Experimental results

Tl0.5Pb0.5Sr2CuO5 (P4/mmm, polycrystal, 1201, superconducting sample, onset 40-60 K, 850 C, quenched, oxygen nonstoichiometric) by measurement -> unit cell a = 3.73 Å, c = 9.032 Å
Y0.7Th0.3B6 (cubic) by measurement -> unit cell a = 4.102 Å